Au0.98Mn0.02 (annealed spin-glass alloy, Curie-Weiss fit between T0 and 2T0) was studied experimentally, and its Curie-Weiss temperature equals -1.5 K. As measured, Yb2(SO4)3 (fit 293-673 K with temperature-independent term) is found to have a Curie-Weiss temperature of -95.4 K. As measured, Cr7S8 (fitted over 285-445 K) is found to have a Curie-Weiss temperature of -1657 K. As measured, YbCo2Si2 is found to have a Curie-Weiss temperature of -16.5 K. CoO1.67 (powder, mixture of P3 and O1 polytypes, metastable) was studied experimentally, and its Curie-Weiss temperature equals -260 K. As measured, CeRhSn (P-62m, polycrystal, ZrNiAl type, preferentially oriented grains, fit above 100 K, along c) is found to have a Curie-Weiss temperature of -112 K. As measured, EuHg5 is found to have a Curie-Weiss temperature of 10 K. As measured, CePtSi2 (Cmcm, CeNiSi2 type, Curie-Weiss fit above 100 K) is found to have a Curie-Weiss temperature of -17 K. As measured, NdCo2B2 is found to have a Curie-Weiss temperature of 40 K. LuMn4Al8 (I4/mmm, ThMn12 type) was studied experimentally, and its Curie-Weiss temperature equals 10 K. As measured, LiVO2 (R-3m, fit above 500 K transition, paramagnetic phase) is found to have a Curie-Weiss temperature of -1800 K. PrOs4Sb12 (Im-3, filled skutterudite) was studied experimentally, and its Curie-Weiss temperature equals -16 K. As measured, Pb0.94Mn0.06Te (Fm-3m, NaCl type, Curie-Weiss fit 300-650 K) is found to have a Curie-Weiss temperature of 0 K. Y2Ru2O7 (Fd-3m, pyrochlore) was studied experimentally, and its Curie-Weiss temperature equals -1100 K. UGaRu (P-62m, Fe2P type, modified Curie-Weiss fit) was studied experimentally, and its Curie-Weiss temperature equals -192 K. MnTe (hexagonal) was studied experimentally, and its Curie-Weiss temperature equals -692 K. CeIn (fit above about 73 K) was studied experimentally, and its Curie-Weiss temperature equals 6 K. As measured, NpPd2Sn is found to have a Curie-Weiss temperature of -80 K. Ti0.258Fe0.242Al0.500 was studied experimentally, and its Curie-Weiss temperature equals 4 K. As measured, Zn1.2Mn1.6Sn0.2O4 (I41/amd, hausmannite type, tetragonal) is found to have a Curie-Weiss temperature of -400 K. As measured, NdZnSi (P6/mmm, AlB2 type) is found to have a Curie-Weiss temperature of 30 K. Cr2O3 (α) was studied experimentally, and its Curie-Weiss temperature equals -490 K. Gd (fit above 300 K) was studied experimentally, and its Curie-Weiss temperature equals 302 K. FeS (P-62c) was studied experimentally, and its Curie-Weiss temperature equals -917 K. CeGa2 (AlB2 type, along c) was studied experimentally, and its Curie-Weiss temperature equals -107 K. As measured, TmCu6Al6 (I4/mmm, ThMn12 type) is found to have a Curie-Weiss temperature of -5 K. As measured, K2V8O16 (metallic state) is found to have a Curie-Weiss temperature of -290 K. As measured, ErCo3B2 is found to have a Curie-Weiss temperature of 10 K. As measured, Zn0.5Ni0.5Cr2O4 is found to have a Curie-Weiss temperature of -520 K. As measured, Mn5Ga7 (273 to 688 K) is found to have a Curie-Weiss temperature of -127 K. GdRu2Ge2 was studied experimentally, and its Curie-Weiss temperature equals 39 K. CoS2 was studied experimentally, and its Curie-Weiss temperature equals 220 K.